P (black phosphorus (phosphorene), few-layer flake, flat-band barrier, permalloy contact, with Ni80Fe20) | measured | Schottky barrier for holes 110 meV